Experimental results

[measured] Sb2CoO4 (P42/mbc, Pb3O4 type): unit cell = a = 8.49 Å, c = 5.91 Å
[measured] DyCrO3 (orthorhombic): unit cell = c = 7.556 Å